Laboratory data

By experiment, one obtains for Ag a transverse speed of sound of 1660 m/s.